composition	refractive index (measured)
SiO2 (amorphous, at 578 nm, vitreous silica, type III silica, 1101 K)	1.469
ZnS (at 360 nm, α, along c, 298 K)	2.709
K2Ni(SO4)2(H2O)6 (at 656 nm, least principal value)	1.4813
Ta2O5 (film, at 550 nm, deposited on substrate at 250 C)	2.16
GaP (at 488 nm)	3.638
Nd2(MoO4)3 (C2/c, at 589 nm)	2.005
NaNO3 (at 589 nm, soda niter, along c)	1.337
NH4HCO3 (Pccn, at 589 nm, greatest principal value, 293 K)	1.555
Bi4Ge3O12 (298 K)	2.15
Na2Ti2Si2O9 (at 589 nm, lorenzenite, greatest principal value)	2.02
KAlSi3O8 (at 589 nm, microcline, middle principal value)	1.526
Si (film, at 10000 nm, polycrystalline, P-implanted 5.1e15 cm-2, annealed, 298 K)	2.67
SrBr2(H2O)6 (at 589 nm, middle principal value)	1.557
YVO4 (I41/amd, at 1064 nm, Nd-doped laser crystal, in the basal plane)	1.9573
Al2SiO5 (at 589 nm, sillimanite, mineral, anisotropic)	1.66
Al0.3Ga0.7As (at 880 nm)	3.4
Co(NH3)4(NO2)2NO3 (trans isomer, least principal value)	1.62
MgF2 (film, at 200 nm)	1.42
Pb5(VO4)3Cl (at 589 nm, vanadinite, least principal value)	2.29
LiYF4 (at 578 nm, undoped, along c)	1.477
Ca2Mg0.75Al0.5Si1.75O7 (at 589 nm, melilite, along c)	1.647
Be3Al2Si6O18 (at 589 nm, beryl, flux-grown synthetic emerald with added iron oxide, along c)	1.571
As2S3 (amorphous, at 5000 nm)	2.4
Bi4Ge3O12 (mean index)	2.15